According to lab measurements, NiO (mostly optical data, may exceed electronic gap) has an optical gap of 4.2 eV. According to lab measurements, Sr2Ta2O7 (optical absorption) has an optical gap of 4.2 eV. According to lab measurements, C0.47H0.53 (amorphous, film, plasma-deposited a-C:H, Tauc fit of absorption) has an optical gap of 2.1 eV. According to lab measurements, CdS (film, 5 at% Mo-doped, SILAR-grown) has an optical gap of 2.46 eV. According to lab measurements, Hg0.78Cd0.22Te (approximate one-photon absorption edge, 298 K) has an optical gap of 0.17 eV. According to lab measurements, SrGa1.07In0.93S4 (film, approximate value, Ce-doped film) has an optical gap of 2.5 eV. According to lab measurements, CdTe (F-43m, film, zinc blende, direct, approximate, optical transmission, 298 K) has an optical gap of 1.4 eV. In the laboratory, MoO3 (powder, α, orthorhombic, approximate, UV-Vis diffuse reflectance, 298 K) shows an optical gap of 3.1 eV. In the laboratory, CdGeAs2 (photon energy where absorption coefficient is 100 cm-1, 298 K) shows an optical gap of 0.55 eV. In the laboratory, PbI2 (hexagonal layered, bulk, approximate value) shows an optical gap of 2.3 eV. In the laboratory, Se77Te20Bi3 (amorphous, film, Tauc plot, 298 K) shows an optical gap of 1.22 eV. According to lab measurements, CuIn0.65Al0.35Se2 (film) has an optical gap of 1.45 eV. According to lab measurements, SnS (film, orthorhombic, direct, chemical bath deposited) has an optical gap of 1.38 eV. According to lab measurements, AgGaGe4Se10 (at fixed absorption level 300 cm-1, optical transmission, 300 K) has an optical gap of 2.21 eV. According to lab measurements, BiOBr (indirect, UV-Vis DRS Tauc plot) has an optical gap of 2.51 eV. In the laboratory, NiO (film, cubic, 0.6 wt% Cu-doped, direct allowed, annealed at 873 K, Tauc plot) shows an optical gap of 3.42 eV. According to lab measurements, ZnSnO3 (film, degenerate n-type) has an optical gap of 3.6 eV. In the laboratory, GaAs (amorphous, film, flash evaporated, as deposited at 100-300 K, reflectance and transmission, 298 K) shows an optical gap of 1.0 eV. In the laboratory, As2Se3 (monoclinic, direct-transition fit to absorption edge, 10 K) shows an optical gap of 2.0 eV. According to lab measurements, GaN (film, absorption onset of GaN layer in LED structure, photoconductivity spectrum, 298 K) has an optical gap of 3.44 eV. In the laboratory, CdO (film, spray pyrolysis, 40 mL solution, Tauc plot) shows an optical gap of 2.08 eV. According to lab measurements, MgBi2O6 (diffuse reflectance) has an optical gap of 1.61 eV. In the laboratory, Ba2Si5N8 (approximate, reflection spectra) shows an optical gap of 4.0 eV. In the laboratory, Mg0.56Zn0.44O (film, cubic, direct, film on quartz, transmission, 298 K) shows an optical gap of 5.85 eV.